Measurements on KAlSi3O8 (C2/m, orthoclase, natural gem) yield a birefringence of 0.005. By experiment, one obtains for Al2O3 (at 1053 nm, sapphire) a birefringence of 0.008. By experiment, one obtains for MnTa2O6 (at 589 nm, manganotantalite) a birefringence of 0.15. By experiment, one obtains for Pb3Ca2(AsO4)3Cl (at 589 nm, hedyphane) a birefringence of 0.01. By experiment, one obtains for Al2SiO5 (P-1, at 589 nm, kyanite) a birefringence of 0.012. Measurements on Fe3(OH)6Fe2Al(Si3AlO10)(OH)2 (chamosite) yield a birefringence of 0.005. By experiment, one obtains for SiC (visible) a birefringence of 0.043. Measurements on Ca8Al16Si24O80(H2O)24 (Cc, at 589 nm, scolecite) yield a birefringence of 0.007.